Measured properties

## ZnCl2(NH3)4
Experimental results
formation enthalpy: -884 kJ/mol

## P (amorphous, red, relative to white phosphorus, 298 K)
Experimental results
formation enthalpy: -7.5 kJ/mol

## KF (cubic)
Experimental results
formation enthalpy: -569 kJ/mol

## CaTe (Fm-3m, B1, 298.15 K)
Experimental results
formation enthalpy: -264 kJ/mol

## Pu2O3 (β (A), La2O3 type hexagonal)
Experimental results
formation enthalpy: -1660 kJ/mol

## AgCl (298 K)
Experimental results
formation enthalpy: -127 kJ/mol

## FeS2 (marcasite, 298 K)
Experimental results
formation enthalpy: -154 kJ/mol

## Cu2O (cuprite, 298 K)
Experimental results
formation enthalpy: -169 kJ/mol

## MnAs (NiAs type, 298 K)
Experimental results
formation enthalpy: -58 kJ/mol

## Se (monoclinic, relative to trigonal Se, 298.15 K)
Experimental results
formation enthalpy: 2.1 kJ/mol

## MgO (fine crystals, 298.15 K)
Experimental results
formation enthalpy: -598 kJ/mol

## Nd2O3 (298 K)
Experimental results
formation enthalpy: -1780 kJ/mol

## TaCl5 (monoclinic, 298 K)
Experimental results
formation enthalpy: -859 kJ/mol

## MoI3
Experimental results
formation enthalpy: -113 kJ/mol

## HfN (298 K)
Experimental results
formation enthalpy: -369 kJ/mol

## Mn2SiO4 (tephroite, 298 K)
Experimental results
formation enthalpy: -1680 kJ/mol